Researchers measured Fe (Im-3m, bcc, for N) and found that its activation energy of diffusion is 0.79391 eV.

When GaAs (low concentration limit, for Mg) is measured, the activation energy of diffusion is 2.7 eV.

When Fe (γ, 0-0.7 at% Ti, for Ti, 1348 to 1498 K) is measured, the activation energy of diffusion is 2.6014 eV.

Researchers measured KBr (low-temperature range, from 673 K, for Br) and found that its activation energy of diffusion is 1.49 eV.